Measured properties

KRuO4 (for Ru-O) was studied experimentally, and its bond length equals 1.79 Å.
As measured, Po (R-3m, β-Po, for Po-Po) is found to have a bond length of 3.36 Å.
CoF2 (rutile type, four of the six M-X bonds, for Co-F) was studied experimentally, and its bond length equals 2.057 Å.
As measured, AgI (F-43m, zinc blende, for Ag-I) is found to have a bond length of 2.809 Å.